Laboratory data

Researchers measured (NH4)2SiF6 (bararite, hexagonal) and found that its density is 2.15 g/cm³.
Researchers measured YN (cubic) and found that its density is 5.87 g/cm³.